Experimental results

Task: give the experimental result for YCrO3 (orthorhombic perovskite).
Answer: magnetic order antiferromagnetic

Task: give the experimental result for EuTiO3 (G-type, stable bulk phase).
Answer: magnetic order antiferromagnetic

Task: give the experimental result for Dy (at low temperatures).
Answer: magnetic order ferromagnetic

Q: What magnetic order has been measured for Sr2FeMoO6 (I4/mmm, powder, tetragonal double perovskite)?
A: ferrimagnetic.

Q: What magnetic order has been measured for CuF2 (P21/c, distorted rutile, spin-canted, 2D)?
A: antiferromagnetic.

Task: give the experimental result for Fe4(Fe(CN)6)3(H2O)15.
Answer: magnetic order ferromagnetic

Q: What magnetic order has been measured for NaMnP (P4/nmm, PbFCl type)?
A: antiferromagnetic.

Q: What magnetic order has been measured for Pb2NiWO6 (perovskite)?
A: antiferromagnetic.

Q: What magnetic order has been measured for PrMo6S8 (Chevrel phase)?
A: antiferromagnetic.

Task: give the experimental result for Zn0.85Mn0.10Cu0.05O (film).
Answer: magnetic order ferromagnetic

Q: What magnetic order has been measured for MnO2 (λ, geometrically frustrated)?
A: antiferromagnetic.

Q: What magnetic order has been measured for K2MnF4 (I4/mmm, K2NiF4 type)?
A: antiferromagnetic.